Experimental results

Sn (I41/amd, white, 288 K) by measurement -> elastic constant C12 61.56 GPa
Al68.7Pd21.7Mn9.6 (icosahedral quasicrystal) by measurement -> elastic constant C12 85 GPa
Rb (140 K) by measurement -> elastic constant C12 2.57 GPa
MgF2 by measurement -> elastic constant C12 88 GPa
Co (P63/mmc, α (hcp), adiabatic, 298 K) by measurement -> elastic constant C12 165.12 GPa
CdS (P63mc, greenockite, constant electric field, 298 K) by measurement -> elastic constant C12 50.4 GPa
Cu (80 K) by measurement -> elastic constant C12 124.47 GPa
PbMoO4 (tetragonal, 293 K) by measurement -> elastic constant C12 63.2 GPa
Fe0.92O (wustite, 298 K) by measurement -> elastic constant C12 149.3 GPa
CsBr (80 K) by measurement -> elastic constant C12 10.02 GPa
Al2SiO5 (sillimanite) by measurement -> elastic constant C12 94.7 GPa
Al (300 K) by measurement -> elastic constant C12 60.35 GPa